Measured properties

In the laboratory, Ca4Al8Si16O48(H2O)14 (at 589 nm, leonhardite, partly dehydrated laumontite, greatest principal value) shows a refractive index of 1.517. In the laboratory, Na2Co(SO4)2(H2O)4 (at 589 nm, greatest principal value) shows a refractive index of 1.522. In the laboratory, LaMgAl11O19 (Nd-doped) shows a refractive index of 1.776. In the laboratory, LaBO3 (at 589 nm, greatest principal value) shows a refractive index of 1.882. According to lab measurements, NaMnF3 (Pnma, at 589 nm, distorted perovskite) has a refractive index of 1.425. According to lab measurements, CaB3O4(OH)3(H2O) (at 589 nm, colemanite, single listed index) has a refractive index of 1.59. In the laboratory, K3Co(NO2)6 shows a refractive index of 1.723. In the laboratory, CdSe (at 185057 nm, along c) shows a refractive index of 3.2734. According to lab measurements, FeCO3 (R-3c, at 589 nm, chalybite (siderite), greatest principal value) has a refractive index of 1.87. According to lab measurements, SiO2 (at 116686 nm, quartz, along c) has a refractive index of 2.1699. According to lab measurements, InP (at 302 nm, 298 K) has a refractive index of 3.162. In the laboratory, SrSO4 (at 589 nm, celestite, mean refractive index of birefringent crystal) shows a refractive index of 1.62. According to lab measurements, BaTiO3 (perovskite, optical) has a refractive index of 2.4. According to lab measurements, CdS (film, at 650 nm) has a refractive index of 2. According to lab measurements, MoSi2 (in the basal plane) has a refractive index of 4.752. In the laboratory, Cs2Pt(NO2)4Cl2 (isomer with Cl trans to NO2, least principal value) shows a refractive index of 1.709. In the laboratory, H2O (P63/mmc, at 650 nm, ice Ih, 233 K) shows a refractive index of 1.3092. In the laboratory, Cu (film, at 700 nm, evaporated copper) shows a refractive index of 0.15. In the laboratory, Rh(NH3)6Cl3 shows a refractive index of 1.679. In the laboratory, Ge (at photon energy near the band gap, 300 K) shows a refractive index of 4. In the laboratory, BeMg3Al8O16 (at 589 nm, taaffeite, least principal value) shows a refractive index of 1.71. In the laboratory, Ge2Sb2Te5 (film, at 780 nm, crystalline, 298 K) shows a refractive index of 5.2. According to lab measurements, Ca3Fe2Si3O12 (at 589 nm, demantoid garnet, natural gem) has a refractive index of 1.88. According to lab measurements, LaF3 (at 546 nm) has a refractive index of 1.602.